With a forbidden gap of around 1.47 eV, Cu2ZnSiTe4 is a semiconductor. With a forbidden gap of 2.02 eV, Ni0.5Zn0.5Fe2O4 is a semiconductor.